Fe3O4 (magnetite, 298 K) | lab-measured | formation enthalpy -1119 kJ/mol
Na2H2P2O7 (monoclinic, 298 K) | lab-measured | formation enthalpy -2764 kJ/mol
UO3 (298 K) | lab-measured | formation enthalpy -1260 kJ/mol
CdTiO3 (hexagonal, 298 K) | lab-measured | formation enthalpy -1186.6 kJ/mol
MnO2 (amorphous) | lab-measured | formation enthalpy -502.5 kJ/mol
Tb2O3 (Ia-3, C-type, 298 K) | lab-measured | formation enthalpy -1864.4 kJ/mol
FeSb2 (298 K) | lab-measured | formation enthalpy -15.1 kJ/mol
Mg2C3 (298 K) | lab-measured | formation enthalpy 79.5 kJ/mol